Values from experiment

compound & method & Debye temperature [K] \\
\hline
V3Si (film, Bloch-Grüneisen fit with parallel resistor, resistivity) & experiment & 299 \\
CaMg2 (elastic) & experiment & 426 \\
CaCO3 (elastic, 298 K) & experiment & 495 \\
ThO2 & experiment & 560 \\